{"formula": "HgBa2Ca4Cu5O12 (underdoped, three inner CuO2 layers)", "source": "measured", "Néel temperature [K]": 290}
{"formula": "MnTiO3 (approximate value)", "source": "measured", "Néel temperature [K]": 60}